- KAlSi3O8 (sanidine): unit cell (experimental) b = 12.9 Å, c = 7.1 Å
- Sn4Bi2Se7 (cubic): unit cell (experimental) a = 5.936 Å
- Tl2GeS3 (triclinic): unit cell (experimental) b = 6.749 Å
- Co(NH3)6Co(CN)6 (S6_1): unit cell (experimental) a = 10.91 Å, c = 10.83 Å
- N2 (P63/mmc, hexagonal A3, 39 K): unit cell (experimental) a = 4.034 Å, c = 6.588 Å
- Ba10(AsO4)6F2 (P63/m, apatite): unit cell (experimental) a = 10.41 Å, c = 7.83 Å
- TbInAu2 (Fm-3m, Heusler type, cubic cell doubled relative to CsCl cell, 298 K): unit cell (experimental) a = 6.913 Å
- CePrPbSi2S8 (trigonal): unit cell (experimental) a = 8.995 Å, c = 26.753 Å
- Ni3S2 (R32): unit cell (experimental) a = 5.745 Å, c = 7.139 Å
- Al2Y (Fd-3m, Cu2Mg type): unit cell (experimental) a = 7.861 Å
- La(Zn0.5Ru0.5)O3 (perovskite type): unit cell (experimental) a = 7.97 Å
- CdYb4S7 (Y5S7 type): unit cell (experimental) a = 12.55 Å, b = 3.79 Å, c = 11.29 Å
- As (orthorhombic, black phosphorus type): unit cell (experimental) b = 10.96 Å
- Cu2SiS3 (orthorhombic, high-temperature modification): unit cell (experimental) a = 10.981 Å
- SrCl2(H2O)6 (P321, trigonal): unit cell (experimental) a = 7.956 Å, c = 4.116 Å
- K2MgF4 (I4/mmm, K2NiF4 type): unit cell (experimental) a = 3.98 Å, c = 13.179 Å